Laboratory data

composition & method & static permittivity \\
\hline
BaZn2Ti4O11 (ceramic, microwave frequency) & experiment & 30 \\
Ho2O3 (cubic, bulk value) & experiment & 13.1 \\
Al2O3 (amorphous, film, anodic oxide, 298 K) & experiment & 9 \\
GaN (wurtzite) & experiment & 10.4 \\